Values from experiment

Experiment gives Tm5(BO3)2F9 (C2/c, shortest Tm-F distance, for Tm-F, 293 K) a bond length of 2.195 Å.
Experiment gives PuMn2 (Fd-3m, Cu2Mg type, Pu-rich, for Mn-Mn) a bond length of 2.578 Å.